- Cu2O (cuprite, 298 K): formation enthalpy (lab-measured) -39.84 kcal/mol
- Li2SO4 (β): formation enthalpy (lab-measured) -343.33 kcal/mol
- Sb2Te3 (298 K): formation enthalpy (lab-measured) -13.9 kcal/mol
- SrF2 (298 K): formation enthalpy (lab-measured) -289 kcal/mol